Reported measurements

[measured] SeCl4 (298 K): formation enthalpy = -190 kJ/mol
[measured] FeSb: formation enthalpy = -10 kJ/mol
[measured] Zr2Si: formation enthalpy = -209 kJ/mol
[measured] Th(SO4)2(H2O)4 (298.15 K): formation enthalpy = -3690 kJ/mol
[measured] Li2SiO3 (orthorhombic): formation enthalpy = -1650 kJ/mol
[measured] Ce2O3 (A-type): formation enthalpy = -1800 kJ/mol
[measured] ZnI2 (298 K): formation enthalpy = -209 kJ/mol
[measured] ZnO: formation enthalpy = -354 kJ/mol
[measured] Na0.81K0.19AlSi1.81O5.62(H2O)2.18 (merlinoite, 298.15 K): formation enthalpy = -3490 kJ/mol
[measured] KClO4 (orthorhombic): formation enthalpy = -433 kJ/mol
[measured] LiI (cubic, 298 K): formation enthalpy = -270 kJ/mol
[measured] Li2O (298 K): formation enthalpy = -597 kJ/mol